Reported measurements

Q: What saturation magnetostriction has been measured for Fe94Al6 (along [100])?
A: 29 10⁻⁶.

Task: give the experimental result for La0.2Lu1.6Sm0.6Ca0.6Ge0.6Fe4.4O12 (Ia-3d, film, garnet, along [111]).
Answer: saturation magnetostriction -2.6 10⁻⁶